{"formula": "Ni (polycrystal, annealed, typical value)", "source": "experimental", "Vickers hardness [kgf/mm²]": 95}